- FeS (self-diffusion, metal-deficient Fe1-yS, for Fe, 1073 K): diffusion coefficient (experimental) 3.5e-07 cm²/s
- Ge (for In, 1048 K): diffusion coefficient (experimental) 8.4e-14 cm²/s
- AgI (for Li, 473 K): diffusion coefficient (experimental) 4.5e-06 cm²/s
- SiO2 (amorphous, Infrasil fused silica, for Ca, 1273 K): diffusion coefficient (experimental) 2e-08 cm²/s
- SiO2 (amorphous, Infrasil fused silica, for Al, 1273 K): diffusion coefficient (experimental) 1.3e-13 cm²/s
- Mg (for Ce, 823 K): diffusion coefficient (experimental) 2.9e-09 cm²/s
- Ti (Im-3m, bcc, for Ta, 1869 K): diffusion coefficient (experimental) 6.03e-08 cm²/s
- Ti0.71V0.29 (polycrystal, β, about 400 wt ppm H, elastic stress reversal ±440 MPa, for H, 360 K): diffusion coefficient (experimental) 1e-06 cm²/s